Cerium(III) nitride (CeN) has no band gap: it is a metal. Ce5Si3 is a metallic conductor, and has no band gap. What is the band gap of CeCoIn5? It has none, as it is a metal. CePt5 is a metal, with no band gap.